compound, source, size of the valence band offset [eV]
"AlN (P63mc, (0001) face, wurtzite, average over both growth sequences, with GaN, GaN's edge is higher)", measured, 0.8
"Ga0.53In0.47P ((001) face, with GaAs, 298 K)", measured, 0.304
"LaAlO3 (film, MBE film, with Ge, Ge's edge is higher)", measured, 2.9
"AlN (film, AlN grown on InN, strained overlayer, with InN, InN's edge is higher)", measured, 1.32
"GaSb (with Ge, Ge's edge is higher)", measured, 0.2
"CdTe ((110) face, crystalline CdTe on cleaved GaAs(110), with GaAs)", measured, 0.21
"Co3O4 (film, ALD film on anodic TiO2 nanotubes, with TiO2, Co3O4's edge is higher)", measured, 1.42
"CdS (film, wurtzite, textured CdS(0001) film on WSe2(0001), with WSe2, WSe2's edge is higher)", measured, 0.6
"Al0.48In0.52As (with In0.53Ga0.47As, In0.53Ga0.47As's edge is higher)", measured, 0.24
"GaAs (with AlAs, GaAs's edge is higher, 298 K)", measured, 0.474
"ZnTe (approximate value, p-type heterojunction, with ZnSe, ZnTe's edge is higher)", measured, 1
In0.53Ga0.47As (with In0.52Al0.48As), measured, 0.22
GaSe (with Si), measured, 0.74
CuInSe2 (with SnO2), measured, 2.6
"SiC (not a direct junction; aligned via common SiO2 conduction band edge; (100)Si; same for all SiC polytypes and faces, with Si, Si's edge is higher)", measured, 1.75
"ZnSe (with GaAs, GaAs's edge is higher)", measured, 0.96
"CeO2 (film, approximate, core-shell nanowires, partially reduced ceria shell, with WO3, CeO2's edge is higher)", measured, 0.5
"AlN (film, with Si)", measured, 2.8
"InN (film, InN grown on AlN, strained overlayer, with AlN, InN's edge is higher)", measured, 1.71
"Si (with SiO2, Si's edge is higher)", measured, 5
"Bi2O3 (α, core-shell heterojunction, with BiOBr, BiOBr's edge is higher)", measured, 0.88
"ZnSe (with GaAs, GaAs's edge is higher)", measured, 0.95
"LaScO3 (amorphous, film, with Si, Si's edge is higher)", measured, 2.5
"Ga0.51In0.49P (disordered GaInP, with GaAs, GaAs's edge is higher, 298 K)", measured, 0.24